Laboratory data

NOCl (solid) by measurement -> heat of fusion 5.98 kJ/mol
Zn by measurement -> heat of fusion 7.33 kJ/mol
H2SO4(H2O) by measurement -> heat of fusion 19.41 kJ/mol
K2WO4 (hexagonal) by measurement -> heat of fusion 31 kJ/mol
Hg (solid) by measurement -> heat of fusion 2.34 kJ/mol
Sn2SbS2I3 (orthorhombic) by measurement -> heat of fusion 53.4 kJ/mol
Rb by measurement -> heat of fusion 2.26 kJ/mol
RbOH (β) by measurement -> heat of fusion 8.9 kJ/mol
MoO3 (nonstoichiometric compound) by measurement -> heat of fusion 52.3 kJ/mol
SrBr2 by measurement -> heat of fusion 10.5 kJ/mol
Tb by measurement -> heat of fusion 10.15 kJ/mol
Ru (P63/mmc, hcp) by measurement -> heat of fusion 38.589 kJ/mol
CdBr2 (hexagonal) by measurement -> heat of fusion 33.5 kJ/mol
Zn by measurement -> heat of fusion 6.674 kJ/mol
SrF2 by measurement -> heat of fusion 29.66 kJ/mol
MgF2 (P42/mnm, rutile) by measurement -> heat of fusion 58 kJ/mol
I2 by measurement -> heat of fusion 15.27 kJ/mol
Mg2P2O7 by measurement -> heat of fusion 134 kJ/mol
Ne (solid, isotope 22Ne) by measurement -> heat of fusion 0.334 kJ/mol
LiF by measurement -> heat of fusion 26.4 kJ/mol
O2 (solid) by measurement -> heat of fusion 0.4187 kJ/mol
Sb by measurement -> heat of fusion 19.55 kJ/mol
SnTe (cubic) by measurement -> heat of fusion 45.2 kJ/mol
AgNO3 (β (rhombohedral)) by measurement -> heat of fusion 12.49 kJ/mol
Ag2S (cubic) by measurement -> heat of fusion 7.9 kJ/mol
AlI3 (hexagonal) by measurement -> heat of fusion 15.9 kJ/mol
Na5Al3F14 (P4/mnc, chiolite, incongruent melting, from crystal and liquid enthalpy difference at 1010 K) by measurement -> heat of fusion 228.9 kJ/mol
Bi by measurement -> heat of fusion 11.106 kJ/mol
MoF6 (bcc, under its own vapour pressure) by measurement -> heat of fusion 4.327 kJ/mol
HoBr3 by measurement -> heat of fusion 50.1 kJ/mol
Al by measurement -> heat of fusion 10.46 kJ/mol
In by measurement -> heat of fusion 3.283 kJ/mol